## CrS (monoclinic)
Lab-measured results
unit cell: a = 3.826 Å, b = 5.931 Å, c = 6.086 Å

## Tb0.8Gd0.2Al2
Lab-measured results
unit cell: a = 7.87 Å

## BaPdSm2O5 (P4/mbm)
Lab-measured results
unit cell: a = 6.667 Å, c = 5.88 Å

## PbMnBO4 (sillimanite group)
Lab-measured results
unit cell: a = 8.642 Å, b = 6.706 Å, c = 5.943 Å